Laboratory data

LiB3O5 (Pna21, at 365 nm, greatest principal value) | experimental | refractive index 1.6407
CdHg(SCN)4 (at 656.3 nm, along c, 293 K) | experimental | refractive index 1.7489
LiTaO3 (R3c, at 633 nm, near-stoichiometric, in the basal plane) | experimental | refractive index 2.177
BaMnF4 (at 589 nm, middle principal value) | experimental | refractive index 1.499
MgF2 (at 589 nm, tetragonal, along c) | experimental | refractive index 1.3894
MgSO4(H2O)7 (at 656.3 nm, epsomite, least principal value) | experimental | refractive index 1.4305
Cu (at 193 nm) | experimental | refractive index 0.97
CaSO4 (anhydrous) | experimental | refractive index 1.57
LiFe0.75Mn0.25PO4 (at 589 nm, triphylite, middle principal value) | experimental | refractive index 1.702
Sb2S3 (film, at 580 nm) | experimental | refractive index 3
RbCl (at 2000 nm, cubic) | experimental | refractive index 1.479
Al2O3 (R-3c, at 99206 nm, sapphire, along c) | experimental | refractive index 3.4836
SiO2 (at 190 nm, quartz, relative to air, in the basal plane, 293 K) | experimental | refractive index 1.6663
GaAs (at 1060 nm) | experimental | refractive index 3.4
AgCl (film, at 550 nm) | experimental | refractive index 2.07
Mg3(BO3)2 (at 589 nm, kotoite, artificial crystal, least principal value) | experimental | refractive index 1.6514